Laboratory data

According to lab measurements, Mg5(CO3)4(OH)2(H2O)5 (at 589 nm, dypingite) has a refractive index of 1.5. In the laboratory, Al (at 650 nm, 298 K) shows a refractive index of 1.2. According to lab measurements, SiO2 (at 589 nm, tridymite, middle principal value) has a refractive index of 1.5. In the laboratory, Al2SiO5 (at 589 nm, kyanite, Cr-bearing, middle principal value) shows a refractive index of 1.7. In the laboratory, Cu2Cl(OH)3 (P21/m, at 589 nm, botallackite, greatest principal value) shows a refractive index of 1.8. In the laboratory, NaAlSi2O6(H2O) (at 589 nm, analcite, usual value, isotropic) shows a refractive index of 1.5. According to lab measurements, NH4MnF3 has a refractive index of 1.5. In the laboratory, HPb4Cu4Si4O12(HCO3)4(OH)4Cl (I4/m, at 589 nm, ashburtonite, in the basal plane) shows a refractive index of 1.8. In the laboratory, Pt(NH3)2(NO2)2Cl(OH) (isomer with NH3 trans to NO2, middle principal value) shows a refractive index of 1.8. According to lab measurements, Fe(UO2)2(PO4)2(H2O)8 (P21/m, at 589 nm, bassetite, synthetic, greatest principal value) has a refractive index of 1.6. In the laboratory, NaI (Tl-doped scintillator, emission peak 415 nm) shows a refractive index of 1.9. In the laboratory, LaCl3 (at 335 nm, at emission peak wavelength) shows a refractive index of 1.9. In the laboratory, ZnO (P63mc, at 589 nm, wurtzite, in the basal plane, 298 K) shows a refractive index of 2. According to lab measurements, Al2O3 (amorphous, film, plasma-anodized) has a refractive index of 1.8. In the laboratory, SiO2 (amorphous, film, thermally grown oxide) shows a refractive index of 1.5. According to lab measurements, CsAl(SO4)2(H2O)12 (at 589 nm) has a refractive index of 1.5. In the laboratory, Ca5Mn(Si3O9)2 (P-1, at 589 nm, dalnegorskite, natural sample, some Fe on Mn site, middle principal value) shows a refractive index of 1.6. In the laboratory, Re (at 443 nm, along c) shows a refractive index of 2.9. According to lab measurements, Ca4Al2O7(H2O)8 (at 589 nm, along c) has a refractive index of 1.5. In the laboratory, SiO2 (at 589 nm, coesite, middle principal value) shows a refractive index of 1.6. In the laboratory, NaAlSi3O8 (albite) shows a refractive index of 1.5. According to lab measurements, (CaSO4)2(H2O) (at 589 nm, middle principal value) has a refractive index of 1.6. In the laboratory, YbF3 (film, at 3800 nm) shows a refractive index of 1.6. According to lab measurements, ZrSiO4 (at 590 nm, zircon, low zircon, along c) has a refractive index of 2.